Laboratory data

composition & method & superconducting temperature [K] \\
\hline
Tl2Sr2CaCu2O8 (zero resistance) & experiment & 28 \\
Nb0.75Ti0.25 (Im-3m, bcc) & experiment & 9.93 \\
Tl2Ba2CuO6 (Tl-2201, KCl-flux grown, annealed in Ar at 400 C) & experiment & 75 \\
FeSe (monolayer, monolayer on BaTiO3/KTaO3, gap-closing temperature) & experiment & 75 \\
PrFeAsO0.85F0.15 (P4/nmm, ZrCuSiAs type) & experiment & 47 \\
Tl2Ba2Ca2Cu3O10 (Tl2223, maximum, at optimum oxygen content) & experiment & 125 \\
YBa2Cu3O6.90 (powder, orthorhombic Y123) & experiment & 92 \\
HgBa2Ca2Cu3O8 (nominal formula, oxygen excess O8+x, x not stated; atmospheric pressure) & experiment & 135 \\
YBa2Cu3O7 (transition midpoint) & experiment & 93.4 \\
Nb2N & experiment & 8.6 \\
Er4Rh6Sn19 (phase II, Er site occupancy x approximately 0) & experiment & 1.3 \\
YBa2Cu3O6.88 (ceramic, orthorhombic, 10-90% transition width 2.4 K) & experiment & 92.1 \\
NbSn2 & experiment & 2.68 \\
Nb3Ge (Pm-3n, film, A15, resistive onset, 2500 A sputtered film, target Nb/Ge 3.0) & experiment & 21.3 \\
C (Fd-3m, film, diamond, heavily boron-doped) & experiment & 4.8 \\
ErNi2B2C (LuNi2B2C type) & experiment & 11 \\
YC2 & experiment & 4 \\
Bi2Sr2CuO6 (Bi2201) & experiment & 10 \\
Tc0.9767Ni0.0233 (hcp) & experiment & 7.25 \\
YBa2Cu3O7 (film, highest for c-axis oriented sputtered films, off-stoichiometric metals) & experiment & 80 \\
Nb0.17Ta0.83 & experiment & 4.65 \\
PbMo6S8 (Chevrel) & experiment & 15 \\
TmNi2B2C & experiment & 10.6 \\
Bi2Sr2Ca2Cu3O10 (Bi-2223, tetragonal) & experiment & 110 \\
Ce2Mo6Te6 (Mo6PbS8 type) & experiment & 1.7 \\
Th7Fe3 & experiment & 1.9 \\
UPt3 (hcp) & experiment & 0.56 \\
Sn4As3 & experiment & 1.1 \\
Nb55Rh45 (amorphous) & experiment & 4.75 \\
HoBa2Cu3O7.02 (Pmmm, orthorhombic) & experiment & 90 \\
CsBiC8 (β, stage 2) & experiment & 2.7 \\
KDy2Fe4As4O2 (I4/mmm, 12442) & experiment & 37 \\